Experimental results

## Sb (300 K)
Experimental results
Seebeck coefficient: 43 μV/K